Measured properties

## SiC (ceramic, dense sintered, 973 K)
Measured results
thermal conductivity: 77 W/(m K)